Reported measurements

In the laboratory, Ni (873 K) shows a thermal conductivity of 64.9 W/(m K).